Values from experiment

formula & method & electron mobility [cm²/(V s)] \\
\hline
GaAs (F-43m, zincblende, n-type, resistivity 10 ohm cm, 300 K) & experiment & 5000 \\
GaN (P63mc, wurtzite, 300 K) & experiment & 1245 \\